Reported measurements

compound, source, piezoelectric coefficient d36 [pC/N]
NH4H2PO4, experimental, -49.3
"RbH2AsO4 (tetragonal I, 298 K)", experimental, 28.5
NH4H2PO4 (tetragonal -42m), experimental, 51.7
NH4H2PO4 (273 K), experimental, 50
AgGaSe2, experimental, 3.7
NH4H2PO4 (373 K), experimental, 43.2
NH4H2PO4, experimental, -48.3
KH2PO4 (point group -42m), experimental, 21
CsH2AsO4, experimental, 123